The bandgap in MoSe2 amounts to approximately 1.1 eV. ErMo6S8 has no bandgap: it is a metal.